{"formula": "LiH (298 K)", "source": "measured", "formation enthalpy [kJ/mol]": -90.625}
{"formula": "Dy2O3 (cubic, 298 K)", "source": "measured", "formation enthalpy [kJ/mol]": -1865.2}
{"formula": "Hg2I2 (tetragonal, 298 K)", "source": "measured", "formation enthalpy [kJ/mol]": -123.2}
{"formula": "SiC (α (hexagonal), 298 K)", "source": "measured", "formation enthalpy [kJ/mol]": -71.55}
{"formula": "CsCl (II, 298 K)", "source": "measured", "formation enthalpy [kJ/mol]": -433}
{"formula": "TaC (298 K)", "source": "measured", "formation enthalpy [kJ/mol]": -143.09}
{"formula": "NaBr (298 K)", "source": "measured", "formation enthalpy [kJ/mol]": -361.7}
{"formula": "SiO2 (tridymite, 298 K)", "source": "measured", "formation enthalpy [kJ/mol]": -906.7}
{"formula": "VCl2 (298 K)", "source": "measured", "formation enthalpy [kJ/mol]": -427}
{"formula": "SiC (α, hexagonal, 298 K)", "source": "measured", "formation enthalpy [kJ/mol]": -71.55}
{"formula": "NiSb (P63/mmc, NiAs type, 298 K)", "source": "measured", "formation enthalpy [kJ/mol]": -66.2}
{"formula": "K2PtBr4", "source": "measured", "formation enthalpy [kJ/mol]": -923.4}
{"formula": "CaAl2SiO6 (298 K)", "source": "measured", "formation enthalpy [kJ/mol]": -3292}
{"formula": "Cu2O (cuprite, 298 K)", "source": "measured", "formation enthalpy [kJ/mol]": -169}
{"formula": "K2TaCl6 (298 K)", "source": "measured", "formation enthalpy [kJ/mol]": -1648}
{"formula": "BP (cubic, 298 K)", "source": "measured", "formation enthalpy [kJ/mol]": -115.5}